Values from experiment

compound, source, activation energy of diffusion [eV]
"Ge (intrinsic diffusion, for As, 873 to 1193 K)", lab-measured, 2.7
"Al (for Zr, 800 to 910 K)", lab-measured, 2.5
"NaCl (anion diffusion via vacancy pairs only, from fit to tracer diffusion in divalent-doped crystals, for Cl)", lab-measured, 2.4
"Hg0.8Cd0.2Te (interstitial mechanism, at fixed Hg pressure, for Te, 673 to 763 K)", lab-measured, 2.1
"Si (interstitial diffusion, for Cr, 1173 to 1523 K)", lab-measured, 1
"Cu2O (in 0.1 torr oxygen, for Cu)", lab-measured, 1.6
Pd (for H), lab-measured, 0.23
"YBa2Cu3O6.4 (powder, water vapour uptake at 2.3 kPa, mean of three weight gains, accompanied by structural change, for OH, 404 to 446 K)", lab-measured, 0.51
"Cr (Im-3m, bcc, for Cr, 1073 to 2090 K)", lab-measured, 4.6
"UO2 (constant composition, stoichiometric, for O)", lab-measured, 2.8
"Fe (Im-3m, bcc, from Snoek relaxation time, dilute interstitial solute, for N)", lab-measured, 0.82
Ge (for Ge), lab-measured, 3